Values from experiment

Cr7Se8 (C2/m, monoclinic, X-ray density) by measurement -> density 5.91 g/cm³
Al2O3 (ceramic, approximate value) by measurement -> density 3.95 g/cm³
KFe(SO4)2(H2O) (P21/m, krausite) by measurement -> density 2.84 g/cm³
MnAl2O4 (Fd-3m, galaxite) by measurement -> density 4.077 g/cm³
CoS1.97 by measurement -> density 4.8206 g/cm³
CaZn2(PO4)2(H2O)2 (Pmma, scholzite, calculated from unit cell) by measurement -> density 3.14 g/cm³
Al4C3 (rhombohedral, theoretical density) by measurement -> density 2.99 g/cm³
BaGd2S4 (Pnma, CaFe2O4 type) by measurement -> density 5.13 g/cm³
Ca(NH2)2 by measurement -> density 1.74 g/cm³
Na7Al5Si7O24(CO3)(H2O)3 (P63mc, cancrisilite, calculated from X-ray cell) by measurement -> density 2.39 g/cm³
PbSO4 by measurement -> density 6.35 g/cm³
CsMnF4(H2O)2 (C2/c, monoclinic, C2/c) by measurement -> density 3.19 g/cm³
U3Si2 (tetragonal) by measurement -> density 12.2 g/cm³
O2F2 (solid, 108 K) by measurement -> density 1.912 g/cm³
SiC (whisker, >98% SiC, typical value) by measurement -> density 3.19 g/cm³
Fe80P20 (amorphous) by measurement -> density 7.1 g/cm³
Ni2SiO4 (spinel, 298 K) by measurement -> density 5.351 g/cm³
Pd17Se15 (Pm-3m, X-ray density) by measurement -> density 8.34 g/cm³
K2Mn(NH2)4 (orthorhombic) by measurement -> density 1.93 g/cm³
Li5TiN3 (cubic) by measurement -> density 2.42 g/cm³
NaCaAlF6(H2O) (pachnolite, calculated from X-ray cell) by measurement -> density 2.97 g/cm³
Pr (298 K) by measurement -> density 6.78 g/cm³
LaNi5 (P6/mmm, CaCu5 type, X-ray density from lattice constants) by measurement -> density 8.3 g/cm³
NaNO2 by measurement -> density 2.168 g/cm³